Measured properties

By experiment, one obtains for Cs (heat of sublimation) a cohesive energy of 0.82 eV per atom.

By experiment, one obtains for Mo (heat of sublimation) a cohesive energy of 6.86 eV per atom.

Measurements on Ru (heat of sublimation to atoms) yield a cohesive energy of 6.7 eV per atom.

By experiment, one obtains for CdBr2 a cohesive energy of 2.25 eV per atom.

By experiment, one obtains for Ar (solid, heat of sublimation at 0 K, 0 K) a cohesive energy of 0.08022 eV per atom.

Measurements on Nb (enthalpy of atomisation at 298 K, 298 K) yield a cohesive energy of 7.6971 eV per atom.

Measurements on Li (heat of sublimation) yield a cohesive energy of 1.6669 eV per atom.

Measurements on KCl (Fm-3m, NaCl type) yield a cohesive energy of 3.36 eV per atom.

Measurements on Si (sublimation energy) yield a cohesive energy of 4.7 eV per atom.

By experiment, one obtains for Sc (hexagonal) a cohesive energy of 3.9 eV per atom.

By experiment, one obtains for NaClO4 a cohesive energy of 2.818 eV per atom.

Measurements on Ne (Fm-3m, fcc) yield a cohesive energy of 0.02 eV per atom.

By experiment, one obtains for Li (0 K) a cohesive energy of 1.63 eV per atom.

By experiment, one obtains for KAlSi3O8 (microcline, atomization enthalpy at 298 K, 298 K) a cohesive energy of 5.8108 eV per atom.

By experiment, one obtains for Ge (heat of sublimation to atoms) a cohesive energy of 3.7 eV per atom.

By experiment, one obtains for I (enthalpy of formation of gaseous atoms, 298 K) a cohesive energy of 1.11 eV per atom.

By experiment, one obtains for ZnS (β, 298 K) a cohesive energy of 3.17 eV per atom.

Measurements on Rb2Se yield a cohesive energy of 2.78 eV per atom.

Measurements on Au yield a cohesive energy of 3.569 eV per atom.

By experiment, one obtains for Cd (sublimation energy at 0 K, 0 K) a cohesive energy of 1.17 eV per atom.

Measurements on B2O3 yield a cohesive energy of 6.18 eV per atom.

Measurements on Au (298 K) yield a cohesive energy of 3.82 eV per atom.

By experiment, one obtains for Ce (Fm-3m, α (fcc)) a cohesive energy of 4.3 eV per atom.

Measurements on Pt (sublimation enthalpy to monatomic gas, 298 K) yield a cohesive energy of 5.85 eV per atom.